Laboratory data

By experiment, one obtains for Mn (293 K) a density of 7.33 g/cm³.
By experiment, one obtains for CaSO4 (intermediate modification between soluble and natural anhydrite) a density of 2.85 g/cm³.
Measurements on Pb2V2O7 (chervetite) yield a density of 6.49 g/cm³.
By experiment, one obtains for SmI2 a density of 5.47 g/cm³.